When TlPb14As17S40 (buynite, monoclinic) is measured, the unit cell is a = 7.918 Å, b = 25.711 Å, c = 8.354 Å.
When Sm1.5Gd0.5Fe16Co (R-3m, powder, Th2Zn17 type, 298 K) is measured, the unit cell is a = 8.533 Å, c = 12.43 Å.